| compound | mean surface energy [J/m²], experimental |
|---|---|
| Ni (linearly extrapolated to 0 K from measurements near melting point) | 2.49 |
| Ag (at high temperature, in vacuum or inert gas) | 1.13 |